Values from experiment

Experiment gives FeCl2(H2O)4 a monoclinic angle β of 112.17 °.